{"formula": "Al2O3 (polycrystal, Lucalox, 298 K)", "source": "measured", "density [g/cm³]": 3.972}
{"formula": "Pb6Ca4Si6O21Cl2 (nasonite, printed as specific gravity)", "source": "measured", "density [g/cm³]": 5.43}